Values from experiment

By experiment, one obtains for Al2O3 (sapphire, in the basal plane, 298 to 1273 K) a linear thermal expansion coefficient of 8.31 10⁻⁶/K.